Laboratory data

In the laboratory, FeNbO4 (indirect, photoelectrolysis quantum efficiency) shows a band gap of 2.05 eV.
According to lab measurements, Cu2BaGeS4 (trigonal) has a band gap of 2.47 eV.
In the laboratory, LaNb3O9 (perovskite) shows a band gap of 3.22 eV.
According to lab measurements, GaN (F-43m, zincblende, direct, 0 K) has a band gap of 3.3 eV.
In the laboratory, Na2SrSnS4 (trigonal) shows a band gap of 3.12 eV.
In the laboratory, GaSb (0 K) shows a band gap of 0.82 eV.
According to lab measurements, GaN (α, direct, 300 K) has a band gap of 3.42 eV.
In the laboratory, BaGeOS2 (orthorhombic) shows a band gap of 4.43 eV.
According to lab measurements, Li2ZnGeSe4 (monoclinic) has a band gap of 1.86 eV.
In the laboratory, La2O3 (film, XPS) shows a band gap of 6.4 eV.
According to lab measurements, Si (approximate, rounded value) has a band gap of 1.1 eV.
According to lab measurements, In2Te3 (defect zinc blende) has a band gap of 1.12 eV.